Laboratory data

## TlBa2Ca4Cu5O13
Lab-measured results
superconducting temperature: 114 K

## Cu50Sn50 (amorphous, metallic glass)
Lab-measured results
superconducting temperature: 3 K

## YBa2Cu3O7 (ceramic, oxygen content 7-δ, δ unspecified; 80% dense)
Lab-measured results
superconducting temperature: 92 K

## HoBa2Cu3O7 (orthorhombic YBa2Cu3O7 type, resistive midpoint, oxygen content 7-y)
Lab-measured results
superconducting temperature: 93 K

## Li0.5ZrSe2
Lab-measured results
superconducting temperature: 1.8 K

## Tl2Ba2CaCu2O8 (film, Tl-2212, epitaxial film on LaAlO3)
Lab-measured results
superconducting temperature: 105 K

## PtSn (P63/mmc, B8_1)
Lab-measured results
superconducting temperature: 0.37 K

## Ir0.5Te0.5
Lab-measured results
superconducting temperature: 3 K

## NiBi (P63/mmc, NiAs type)
Lab-measured results
superconducting temperature: 4.3 K

## NdRh4B4 (CeCo4B4 type)
Lab-measured results
superconducting temperature: 5.4 K

## Pr1.84Ce0.16CuO4 (electron-doped, slightly oxygen-deficient (O4-delta, delta unspecified))
Lab-measured results
superconducting temperature: 16 K

## CeCu2Si2
Lab-measured results
superconducting temperature: 0.63 K

## LaRu2 (Fd-3m, C15)
Lab-measured results
superconducting temperature: 4.4 K

## Nb40Mo40Si16B4 (amorphous)
Lab-measured results
superconducting temperature: 5.3 K

## NbSe2 (2H)
Lab-measured results
superconducting temperature: 7.3 K

## Tl2Ba2CaCu1.92Co0.08O8 (ceramic, Tl-2212, nominal cations)
Lab-measured results
superconducting temperature: 94 K

## In2Mo15Se19 (rhombohedral In2Mo15Se19 type)
Lab-measured results
superconducting temperature: 1.5 K

## YBa2Cu3O6.67 (underdoped, hole doping p = 0.12)
Lab-measured results
superconducting temperature: 67 K

## C (Fd-3m, diamond, B-doped)
Lab-measured results
superconducting temperature: 4 K

## (Cu0.5C0.5)2Ba3Ca3Cu4O13 (P4/mmm, highest Tc)
Lab-measured results
superconducting temperature: 113 K

## C60Rb2Cs (fcc)
Lab-measured results
superconducting temperature: 31 K

## Bi2Sr2Ca2Cu3O10 (orthorhombic 2223)
Lab-measured results
superconducting temperature: 110 K

## CsK2C60 (fcc, diamagnetic onset)
Lab-measured results
superconducting temperature: 24 K

## Nb (film, ion-beam sputtered, laser annealed, highest value)
Lab-measured results
superconducting temperature: 8.5 K